| Compound | Bandgap (eV) |
|---|---|
| Li₂BaSiSe₄ | 2.47 |
| dizirconium silicide | 0 |